Laboratory data

NH4SCN (81 K) was studied experimentally, and its unit cell equals a = 4.142 Å, b = 7.063 Å, c = 13.078 Å.